Task: give the experimental result for FePt (P4/mmm, AuCu type).
Answer: Curie temperature 743 K

Q: What Curie temperature has been measured for Ca3Fe2(Fe1.5V1.5)O12?
A: 493 K.

Task: give the experimental result for Pd2MnSn (L21).
Answer: Curie temperature 189 K

Q: What Curie temperature has been measured for Ni0.438Fe0.562 (45 wt% Ni permalloy)?
A: 723 K.

Task: give the experimental result for Fe0.705Hf0.295.
Answer: Curie temperature 595 K

Q: What Curie temperature has been measured for La0.7Ca0.15Sr0.15MnO3?
A: 335 K.

Q: What Curie temperature has been measured for URhGe?
A: 9.5 K.

Task: give the experimental result for Sr2IrO4 (I41/acd, layered perovskite, approximate; weak ferromagnetism from canted antiferromagnetic order).
Answer: Curie temperature 225 K

Task: give the experimental result for Tb0.8Gd0.2Al2 (in a field of 19 kOe).
Answer: Curie temperature 126 K

Task: give the experimental result for Eu0.96Gd0.04O.
Answer: Curie temperature 135 K

Q: What Curie temperature has been measured for CuCr2Se3Br?
A: 274 K.

Q: What Curie temperature has been measured for Fe0.799Zn0.201 (Im-3m, polycrystal, bcc)?
A: 925 K.

Task: give the experimental result for Fe0.512Ni0.488 (approximate, well-annealed).
Answer: Curie temperature 790 K

Task: give the experimental result for Ni55Mn25Ga20 (martensite).
Answer: Curie temperature 325 K

Q: What Curie temperature has been measured for Pt0.955Fe0.045?
A: 85 K.

Task: give the experimental result for UPt (polycrystal, weak extra X-ray lines in sample).
Answer: Curie temperature 27 K